Os3Th7 has no gap: it is a metal. CeOs2 is a metal, with no gap. NdOs4As12 is a metal, with no gap. The gap in OsP4 amounts to about 0.4 eV. The gap of OsMo is 0 eV, as it is metallic. Os2Sc is a metal, with no gap.